Laboratory data

compound	work function (experimental) [eV]
Bi (polycrystal, not well substantiated)	4.22
Cr (Im-3m, bcc)	4.45
W ((111) face)	4.46
W (thermionic emitter filament, approximate)	4.5
Zn (clean surface in vacuum)	4.4
Ta ((111) face)	3.5
Yb2O3 (effective work function, Richardson constant 120, 1600 K)	3.3
Zr0.69O0.31 (α, O solid solution in α-Zr, 31 at.% O, 2043 K)	3.95
Cu (1160 to 1200 K)	4.5
WC	3.7
Ni	4.98
Cu (film, sintered at 200 C)	4.66
Mg (polycrystal, not well substantiated)	3.66
W ((227) face)	4.43
Cu	4.44
Cr3B4 (extrapolated to 0 K from linear high-temperature dependence)	3.12
Ag (approximate value, before Cs deposition)	4.5
CuO (film, polycrystalline)	5.9
W ((334) face)	4.62
Zr	3.73
LaB6	2.7
ZnO ((0001) face, polished and annealed)	4.3
Cu (zero-temperature intercept of linear fit in T)	4.4
Mo ((114) face)	4.5